Measured properties

Q: What formation enthalpy has been measured for VCl2 (298 K)?
A: -452 kJ/mol.

Q: What formation enthalpy has been measured for NbC (face-centred cubic, 298 K)?
A: -140.7 kJ/mol.

Q: What formation enthalpy has been measured for KHF2 (298 K)?
A: -920.1 kJ/mol.

Q: What formation enthalpy has been measured for PaBr4 (298 K)?
A: -826 kJ/mol.

Q: What formation enthalpy has been measured for NaAl3Si3O10(OH)2 (paragonite, Al/Si ordered, 298.15 K)?
A: -5949.3 kJ/mol.

Task: give the experimental result for MgCl2 (chloromagnesite, 298 K).
Answer: formation enthalpy -641.6 kJ/mol

Q: What formation enthalpy has been measured for PbF2 (298 K)?
A: -666.51 kJ/mol.

Task: give the experimental result for NiCl2 (298 K).
Answer: formation enthalpy -305 kJ/mol

Task: give the experimental result for KAlSi3O8 (maximum microcline, 298.15 K).
Answer: formation enthalpy -3971.4 kJ/mol

Q: What formation enthalpy has been measured for Ni0.67H0.33?
A: -0.96 kJ/mol.

Q: What formation enthalpy has been measured for CuSO4 (298.15 K)?
A: -770.37 kJ/mol.

Q: What formation enthalpy has been measured for AsI3 (298 K)?
A: -56.9 kJ/mol.

Q: What formation enthalpy has been measured for OsSe2 (mean of second and third law, using RuSe2 heat capacity and entropy, 298.15 K)?
A: -128.6 kJ/mol.

Q: What formation enthalpy has been measured for Zn3N2 (298 K)?
A: -25 kJ/mol.

Q: What formation enthalpy has been measured for Ce2O3?
A: -1804 kJ/mol.

Task: give the experimental result for CoAl.
Answer: formation enthalpy -108 kJ/mol